Experimental results

Pu (γ, within the phase's stability range) was studied experimentally, and its linear thermal expansion coefficient equals 35 10⁻⁶/K.
Ta2AlC (along a) was studied experimentally, and its linear thermal expansion coefficient equals 9.2 10⁻⁶/K.
WSi2 (tetragonal, in the basal plane, 293 to 1073 K) was studied experimentally, and its linear thermal expansion coefficient equals 7.5 10⁻⁶/K.
C (diamond, 273 to 351 K) was studied experimentally, and its linear thermal expansion coefficient equals 1.19 10⁻⁶/K.
As measured, SiO2 (amorphous, 293 K) is found to have a linear thermal expansion coefficient of 0.41 10⁻⁶/K.
As measured, Be (along c, 291 to 493 K) is found to have a linear thermal expansion coefficient of 10.4 10⁻⁶/K.
As measured, BeO (P63mc, zincite (ZnO) type, 298 to 573 K) is found to have a linear thermal expansion coefficient of 8 10⁻⁶/K.
(Mo0.52Nb0.48)5Si3 (I4/mcm, powder, W5Si3 type, along a, 293 to 773 K) was studied experimentally, and its linear thermal expansion coefficient equals 6.2 10⁻⁶/K.
As measured, Pt (linear coefficient at 0 C, 273 K) is found to have a linear thermal expansion coefficient of 8.6 10⁻⁶/K.
GeO2 (amorphous, fused) was studied experimentally, and its linear thermal expansion coefficient equals 7.6 10⁻⁶/K.
Mo (293 to 1273 K) was studied experimentally, and its linear thermal expansion coefficient equals 6.1 10⁻⁶/K.
H2 (P63/mmc, hcp, normal hydrogen (75% ortho), in equilibrium with vapour, along c, 5 K) was studied experimentally, and its linear thermal expansion coefficient equals 210 10⁻⁶/K.
As measured, ThO2 (293 to 1673 K) is found to have a linear thermal expansion coefficient of 10.4 10⁻⁶/K.
CdS (in the basal plane, 298 K) was studied experimentally, and its linear thermal expansion coefficient equals 4 10⁻⁶/K.
Pu (β, body-centered monoclinic, 366 to 463 K) was studied experimentally, and its linear thermal expansion coefficient equals 42 10⁻⁶/K.
Bi (R-3m, A7, in the basal plane) was studied experimentally, and its linear thermal expansion coefficient equals 12.1 10⁻⁶/K.
Be (P63/mmc, hcp, 293 to 973 K) was studied experimentally, and its linear thermal expansion coefficient equals 17.8 10⁻⁶/K.
SiC (polycrystal, α, 298 to 673 K) was studied experimentally, and its linear thermal expansion coefficient equals 4 10⁻⁶/K.
As measured, Cu (600 K) is found to have a linear thermal expansion coefficient of 18.93 10⁻⁶/K.
(ZrO2)0.89(Sc2O3)0.1(CeO2)0.01 (ceramic, 298 to 1273 K) was studied experimentally, and its linear thermal expansion coefficient equals 10.6 10⁻⁶/K.
Ga (orthorhombic, along a) was studied experimentally, and its linear thermal expansion coefficient equals 11 10⁻⁶/K.
As measured, Zn (polycrystal, textured sheet rolled to 2.27 mm, along rolling direction) is found to have a linear thermal expansion coefficient of 30.5 10⁻⁶/K.
As measured, GaSb (300 K) is found to have a linear thermal expansion coefficient of 6.7 10⁻⁶/K.
TiB2 (along a, 573 to 1573 K) was studied experimentally, and its linear thermal expansion coefficient equals 7.3 10⁻⁶/K.
Au (300 K) was studied experimentally, and its linear thermal expansion coefficient equals 14.1 10⁻⁶/K.
As measured, Sn (body-centred tetragonal) is found to have a linear thermal expansion coefficient of 21.4 10⁻⁶/K.
As measured, AlNi3 (1000 K) is found to have a linear thermal expansion coefficient of 15.2 10⁻⁶/K.
Tl3AsSe3 (along c, 300 K) was studied experimentally, and its linear thermal expansion coefficient equals 18.2 10⁻⁶/K.
Al2O3 (ceramic, dense sintered, <1% foreign phase, 295 to 1275 K) was studied experimentally, and its linear thermal expansion coefficient equals 7.8 10⁻⁶/K.
Si3N4 (ceramic, typical of reaction-bonded and hot-pressed, 298 to 773 K) was studied experimentally, and its linear thermal expansion coefficient equals 2.7 10⁻⁶/K.
As measured, Y2O3 (Ia-3, bixbyite) is found to have a linear thermal expansion coefficient of 7 10⁻⁶/K.
As measured, Ni0.92Si0.08 (well-annealed alloy, provisional value, 293 K) is found to have a linear thermal expansion coefficient of 12.9 10⁻⁶/K.